Measurements on Fe (α, 298 K) yield a standard entropy of 6.52 cal/(mol K).

By experiment, one obtains for HfB2 (298 K) a standard entropy of 10.2 cal/(mol K).

Measurements on Na (298 K) yield a standard entropy of 12.21 cal/(mol K).

Measurements on Ba(IO3)2(H2O) (298 K) yield a standard entropy of 71 cal/(mol K).

Measurements on As (α, 298 K) yield a standard entropy of 8.534 cal/(mol K).

By experiment, one obtains for NaF (298 K) a standard entropy of 12.3 cal/(mol K).

Measurements on CsI (298.15 K) yield a standard entropy of 30 cal/(mol K).

By experiment, one obtains for Sb (III, 298 K) a standard entropy of 10.92 cal/(mol K).

Measurements on Ca2V2O7 (298 K) yield a standard entropy of 52.7 cal/(mol K).

By experiment, one obtains for ZnCl2 (298 K) a standard entropy of 26.6 cal/(mol K).

By experiment, one obtains for CoS1.333 (298 K) a standard entropy of 14.7 cal/(mol K).

By experiment, one obtains for NbCo2 (298 K) a standard entropy of 22 cal/(mol K).